## AlH3 (average value)
Experimental results
formation enthalpy: -11.4 kJ/mol

## PbS (Fm-3m, rocksalt, 300 K)
Experimental results
formation enthalpy: -98.3 kJ/mol